[experimental] As (R-3m, at 400 nm, native arsenic, A7 rhombohedral, R2, higher of two polarised values): reflectance = 58.4 %
[experimental] Rh (film, at 400 nm, freshly evaporated): reflectance = 77.6 %
[experimental] Nb (at 1000 nm): reflectance = 75 %
[experimental] Ag3Pb6Sb11S24 (P21/c, at 400 nm, ramdohrite, R2, higher of two polarised values): reflectance = 43.1 %
[experimental] Bi2Se2Te (at 640 nm, skippenite, R1, lower reflectance of anisotropic section, natural sample): reflectance = 49.4 %
[experimental] CoAsS (at 546 nm, cobaltite): reflectance = 50.5 %
[experimental] As (Cmce, at 420 nm, arsenolamprite, R2, natural mineral): reflectance = 56.8 %
[experimental] Co0.52Al0.48 (Pm-3m, at 650 nm, CsCl structure, polished and annealed, hemispherical collection, 298 K): reflectance = 52.8 %